LaRu4P12
Forbidden gap: 0 eV

La2S3
Forbidden gap: 2.8 eV

LaNiO3
Forbidden gap: 0 eV

LaTe
Forbidden gap: 0 eV